Values from experiment

formula	unit cell (measured)
Gd3Sc2Ga3O12 (Ia-3d, garnet, Cr,Nd-doped)	a = 12.57 Å
GdMnO3 (orthorhombic, bulk)	a = 5.87 Å, b = 7.43 Å, c = 5.32 Å
Sr0.58Ba0.30Ca0.15Al2Si6O16(H2O)4.9 (brewsterite)	a = 6.77 Å, b = 17.51 Å, c = 7.74 Å
CuPb(TeO3)2 (choloalite)	a = 12.52 Å
Ca5(PO4)3Cl (chlorapatite, monoclinic, natural mineral, minor F and OH)	a = 9.61 Å, c = 6.79 Å
Na3Ce(PO4)2 (orthorhombic)	a = 14.07 Å, b = 16.04 Å, c = 18.61 Å
Mg3Si4O10(OH)2 (talc)	a = 5.25 Å, b = 9.1 Å, c = 18.81 Å
La0.8Li0.2MnO3 (ceramic, orthorhombic, nominal composition, sintered at 1100 C)	a = 5.49 Å, b = 5.52 Å, c = 7.77 Å
K2Mo3O10	a = 13.9 Å, b = 7.91 Å, c = 8.85 Å
Cu(UO2)2(PO4)2(H2O)8 (I4/mmm, torbernite, tetragonal)	a = 7.05 Å, c = 20.5 Å
KAlF4 (monoclinic, 4 K)	a = 7.34 Å, b = 7.24 Å, c = 6.41 Å
Li2Sr2Al(PO4)3 (monoclinic)	a = 4.95 Å, b = 22.09 Å, c = 8.63 Å
K1.46Pb3.08Bi11.46Se21 (monoclinic)	a = 31.88 Å, b = 4.19 Å, c = 17.39 Å
LiVSe2 (along c)	c = 6.36 Å
(ZrO2)92(Y2O3)7.8(Tb4O7)0.2 (Fm-3m, powder, cubic (c-ZrO2), annealed at 1500 C in H2/Ar, Tb4+ reduced)	a = 5.16 Å
YbGa3(BO3)4 (R3, polycrystal, dolomite-type superstructure, nominal starting composition)	a = 4.73 Å, c = 15.43 Å
Gd0.24Y0.76Ca4O(BO3)3	a = 8.07 Å, b = 15.99 Å, c = 3.53 Å
Ag3Ge2S5Br (cubic)	a = 10.17 Å
K3Sb (Fm-3m, cubic DO3)	a = 8.5 Å
Yb(OH)3 (hexagonal)	a = 6.21 Å, c = 3.46 Å
Ba3MgNb2O9 (ceramic, perovskite)	a = 5.78 Å, c = 7.09 Å
AlN (P63mc, wurtzite, 298 K)	a = 3.11 Å, c = 4.98 Å
In2Te3 (300 K)	a = 6.15 Å
Ca8Mn10(SiO4)3(Si3O10)3(OH)10(H2O)4 (orientite, P2mm setting)	a = 9.04 Å, b = 6.09 Å, c = 19.03 Å